{"formula": "ZnTe (F-43m, zincblende)", "source": "experimental", "density [g/cm³]": 5.64}
{"formula": "Fe0.747Ni0.253 (initial density of shock samples)", "source": "experimental", "density [g/cm³]": 7.974}
{"formula": "BaAl2Si2O8 (celsian)", "source": "experimental", "density [g/cm³]": 3.38}
{"formula": "NaCl", "source": "experimental", "density [g/cm³]": 2.214}
{"formula": "CaMnSiO4 (Pnma, glaucochroite (olivine), measured directly, natural mineral)", "source": "experimental", "density [g/cm³]": 3.407}
{"formula": "CaO (Fm-3m, rock salt, 298 K)", "source": "experimental", "density [g/cm³]": 3.34}
{"formula": "In5Sn8Sb13Se35 (monoclinic, calculated from X-ray cell)", "source": "experimental", "density [g/cm³]": 5.961}
{"formula": "Ca3Fe2(SiO4)3 (Ia-3d, andradite, natural gem mineral)", "source": "experimental", "density [g/cm³]": 3.85}
{"formula": "ZnMn2O4 (I41/amd, hetaerolite)", "source": "experimental", "density [g/cm³]": 5.18}
{"formula": "SmS2 (cubic)", "source": "experimental", "density [g/cm³]": 5.66}
{"formula": "Ag3AsS3 (proustite, pure mineral)", "source": "experimental", "density [g/cm³]": 5.57}
{"formula": "FeAs2 (Pnnm, loellingite, calculated from X-ray cell)", "source": "experimental", "density [g/cm³]": 7.472}
{"formula": "Fe0.879Si0.121 (6.5 wt% Si alloy)", "source": "experimental", "density [g/cm³]": 7.48}
{"formula": "Cu2SiTe3", "source": "experimental", "density [g/cm³]": 5.47}
{"formula": "Al2SiO5 (andalusite, printed as specific gravity)", "source": "experimental", "density [g/cm³]": 3.2}
{"formula": "CoP", "source": "experimental", "density [g/cm³]": 6.402}
{"formula": "Au (compressed, 293 K)", "source": "experimental", "density [g/cm³]": 19.27}
{"formula": "TiO (298 K)", "source": "experimental", "density [g/cm³]": 4.89}
{"formula": "NiAs2 (Pbca, α, directly measured density)", "source": "experimental", "density [g/cm³]": 7.25}
{"formula": "Ta2O5", "source": "experimental", "density [g/cm³]": 8.24}
{"formula": "Fe0.78Al0.22", "source": "experimental", "density [g/cm³]": 6.7}
{"formula": "NaNH2", "source": "experimental", "density [g/cm³]": 1.35}
{"formula": "CaAl2Si6O16(H2O)5 (epistilbite, approximate, natural mineral)", "source": "experimental", "density [g/cm³]": 2.25}
{"formula": "Be3Al2Si6O18 (beryl, printed as specific gravity)", "source": "experimental", "density [g/cm³]": 2.7}
{"formula": "PrN", "source": "experimental", "density [g/cm³]": 7.49}
{"formula": "CaCO3(H2O) (monohydrocalcite, from specific gravity)", "source": "experimental", "density [g/cm³]": 2.38}
{"formula": "LaFe4P12 (Im-3, X-ray density)", "source": "experimental", "density [g/cm³]": 5.08}
{"formula": "FeCl3(H2O)6 (monoclinic, 298 K)", "source": "experimental", "density [g/cm³]": 1.82}
{"formula": "NaNO3 (soda nitre, specific gravity)", "source": "experimental", "density [g/cm³]": 2.27}
{"formula": "Ce (Fm-3m, α, fcc, phase stable below -150 C)", "source": "experimental", "density [g/cm³]": 8.23}
{"formula": "PbSe (clausthalite)", "source": "experimental", "density [g/cm³]": 8.15}
{"formula": "Ni3S2 (heazlewoodite)", "source": "experimental", "density [g/cm³]": 5.867}